Laboratory data

compound, source, linear thermal expansion coefficient [10⁻⁶/K]
"SiO2 (α-quartz, along a)", measured, 14.3
Ti (298 to 573 K), measured, 9.4
"Al (Fm-3m, fcc, 273 to 373 K)", measured, 23.5
"LiNbO3 (R3c, along c)", measured, 7.5